Experimental results

compound, source, linear thermal expansion coefficient [10⁻⁶/K]
"Fe (α, 293 to 973 K)", experimental, 15
"BeO (ceramic, 99.25% BeO, about 95% dense, 323 to 873 K)", experimental, 8.5
"Hf2Be21 (polycrystal, 300 to 1255 K)", experimental, 15
"Ti (99.0% pure, 293 to 366 K)", experimental, 8.6
"CaFeSi2O6 (hedenbergite, along a, 297 to 1273 K)", experimental, 7.2
"BeO (ceramic, substrate ceramic, 298 to 573 K)", experimental, 8
"SrTiO3 (Pm-3m, cubic perovskite, approximate value)", experimental, 11
"SiO2 (quartz, along c)", experimental, 7.1
"SiO2 (amorphous, 200 K)", experimental, 0.13
"Zn (along c, 12 K)", experimental, 1.9
"Ca0.98Mn0.87Mg0.10Zn0.05SiO4 (olivine, mean over high-temperature range, along b)", experimental, 10
"Fe3C (cementite, mean coefficient)", experimental, 12